By experiment, one obtains for AlFe3 (bcc-type subcell, half the D03 cell edge, 293 K) a unit cell of a = 2.897 Å.
Measurements on MnPd (P4/mmm, CuAuI type, face-centred tetragonal cell, 298 K) yield a unit cell of a = 4.07 Å, c = 3.58 Å.
By experiment, one obtains for TbNiB4 (I4/mmm, 298 K) a unit cell of a = 7.549 Å, c = 8.54 Å.
Measurements on K0.69Cs5.31Ga2P4 (orthorhombic) yield a unit cell of a = 14.856 Å, b = 25.467 Å, c = 9.49 Å.
By experiment, one obtains for LaFeO3 (powder, orthorhombic perovskite, Pbnm setting, 298 K) a unit cell of a = 5.555 Å, b = 5.566 Å, c = 7.855 Å.
Measurements on RhAs3 (skutterudite, 298 K) yield a unit cell of a = 8.443 Å.
Measurements on TaFeTe4 (β, after heating to 450 °C, coexisting with α phase) yield a unit cell of c = 13.125 Å.
Measurements on K2Mg(SO4)2(H2O)6 (picromerite) yield a unit cell of a = 9.064 Å, b = 12.256 Å, c = 6.113 Å.